Experimental results

formula	cohesive energy (measured) [kJ/mol]
Sm (0 K)	206.1
Mo (enthalpy of sublimation at 25 C, 298 K)	658.7
Cs (atomization enthalpy)	76
MnO (enthalpy of atomisation at 298 K, 298 K)	915.1
BaCl2 (standard enthalpy of atomisation, 298 K)	1282
Nd (hexagonal close-packed, sublimation enthalpy, 298 K)	328.8
Cs (sublimation energy)	78
K (standard enthalpy of atomisation, 298 K)	89.2
ThP	1270
In	250.9
Ba (sublimation enthalpy at 298 K, 298 K)	182
Ca	177.9